Values from experiment

## Al (average value for solid)
Experimental results
heat capacity: 24 J/(mol K)

## Ir (293 K)
Experimental results
heat capacity: 25 J/(mol K)